Laboratory data

Experiments find that Th (isotropic) has a Poisson's ratio of 0.27.

Experiment gives Be3Al2Si6O18 (P6/mcc, beryl, sample of density 2.724 g/cm3, Hill average from single-crystal elastic constants, 298 K) a Poisson's ratio of 0.306.

Experiments find that Te (P3121) has a Poisson's ratio of 0.24.

Experiment gives Al (Voigt average of measured single-crystal constants, extrapolated to 0 K, 0 K) a Poisson's ratio of 0.332.

Experiment gives WSi2 a Poisson's ratio of 0.14.

Experiments find that CsBr has a Poisson's ratio of 0.27.

Experiment gives Ca3Al2Si3O12 (grossular, isotropic mean value for mineral) a Poisson's ratio of 0.24.

Experiments find that Al2O3 (ceramic, dense sintered body, 298 K) has a Poisson's ratio of 0.2.

Experiments find that NaBr (Fm-3m, rock salt, Hill average of single-crystal constants, 300 K) has a Poisson's ratio of 0.267.

Experiment gives V (bcc) a Poisson's ratio of 0.35.

Experiments find that Al (polycrystal, annealed, 73 K) has a Poisson's ratio of 0.34.

Experiment gives SiC (ceramic, sintered, average of commercial grades) a Poisson's ratio of 0.19.

Experiment gives Nb (cubic, 298 K) a Poisson's ratio of 0.3951.

Experiment gives BaSO4 (Pnma, barite) a Poisson's ratio of 0.31.

Experiment gives Ti (polycrystal, commercial purity, 298 K) a Poisson's ratio of 0.34.

Experiments find that Pb (polycrystal, derived from measured Young's and bulk moduli, 298 K) has a Poisson's ratio of 0.434.